Measured properties

Researchers measured KH2PO4 (I-42d, at 404.7 nm, tetragonal, in the basal plane) and found that its refractive index is 1.5234.
When Ca(VO)(Si4O10)(H2O)4 (Pnma, at 589 nm, cavansite, middle principal value) is measured, the refractive index is 1.544.
When LiIO3 (α, in the basal plane) is measured, the refractive index is 1.8571.
When Al2O3 (R-3c, corundum, mean over polarisations) is measured, the refractive index is 1.76.